When Mo (bulk pure metal, 295 K) is measured, the resistivity is 5.3 μΩ cm.

Researchers measured SN ((SN)x chain polymer, dc conductivity, approximate, along chain axis) and found that its resistivity is 588 μΩ cm.

When Cu0.480Ni0.520 (polycrystal, 273 K) is measured, the resistivity is 50.19 μΩ cm.

When Th is measured, the resistivity is 13.1 μΩ cm.

When Ag (pure, 293 K) is measured, the resistivity is 1.49 μΩ cm.

Researchers measured Tc (polycrystal, 1473.2 K) and found that its resistivity is 65 μΩ cm.

When Cu0.890Al0.110 (alloy, composition converted from wt%, 400 K) is measured, the resistivity is 10.7 μΩ cm.

Researchers measured Fe3Si and found that its resistivity is 70 μΩ cm.

When Cu0.9047Pd0.0953 (273 K) is measured, the resistivity is 9.48 μΩ cm.

Researchers measured Au (373 K) and found that its resistivity is 2.86 μΩ cm.

Researchers measured Hg (solid, not corrected for thermal expansion, slightly too high, in the basal plane, 227.65 K) and found that its resistivity is 23.49 μΩ cm.

Researchers measured Na (conductivity, 323 K) and found that its resistivity is 5.32 μΩ cm.

When Ni (film, electroplated, over 99% Ni) is measured, the resistivity is 7 μΩ cm.

Researchers measured Zn (polycrystal, 573.2 K) and found that its resistivity is 13 μΩ cm.

Researchers measured Mn (amorphous, film, thin amorphous film) and found that its resistivity is 418 μΩ cm.

When Zn (273 K) is measured, the resistivity is 5.3 μΩ cm.